Reported measurements

In the laboratory, K2Mn2(SO4)3 (P213, langbeinite, 298 K) shows a unit cell of a = 10.114 Å.
In the laboratory, Pb2SnSb2S6 (orthorhombic) shows a unit cell of a = 15.22 Å, b = 10.68 Å, c = 3.9 Å.
In the laboratory, CdNd6Si2S14 (hexagonal) shows a unit cell of c = 5.685 Å.
In the laboratory, TiAs2 (TiAs2 type) shows a unit cell of b = 8.915 Å.
According to lab measurements, TiCu (polycrystal, δ, tetragonal, product of heated crystalline TiCuH0.96) has a unit cell of a = 4.45 Å, c = 2.95 Å.
In the laboratory, UGaCo (P-62m, Fe2P type, 298 K) shows a unit cell of a = 6.692 Å.
In the laboratory, Ca2.4Sr0.6Co4O9 (powder, misfit-layered cobaltite, rock-salt sublattice of misfit structure, oxygen content 9+delta) shows a unit cell of b = 4.63 Å.
In the laboratory, NaVS2 (type II) shows a unit cell of a = 3.566 Å, c = 19.68 Å.